Reported measurements

- NiF2 (P42/mnm, rutile, canted, with weak ferromagnetism): magnetic order (measured) antiferromagnetic